| composition | Schottky barrier for electrons [eV], experimental |
|---|---|
| Si (n-type, with Mo) | 0.68 |
| Si (n-type, unannealed contact, forward bias 0.2 V, with Cr) | 0.59 |
| Si (n-type Si, not corrected for image force, with GdSi2) | 0.37 |
| GaAs ((110) face, n-type, clean surface, with Sn) | 0.77 |
| GaAs (effective barrier, n-type, direct contact without SiN interlayer, with Y) | 0.71 |
| SiC (1.7e+17 carriers per cm³, 4H, n-type channel, unannealed contact, with Ni) | 1.4 |
| Si (n-type, with Pd2Si, 300 K) | 0.74 |
| GaAs (film, 1e+16 carriers per cm³, MOCVD-grown GaAs, metal deposited in UHV, with Cr) | 0.8 |
| GaN (chemically cleaned, air-exposed surface, with Cr) | 0.58 |
| SiC (4H, n-type, C-face, with Ni) | 1.9 |
| HfO2 (film, passive or anodic film on its parent metal, in electrolyte, with Hf) | 2.1 |
| ZnO (n-type, UV-ozone cleaned, contact annealed at 700 C, with W) | 0.49 |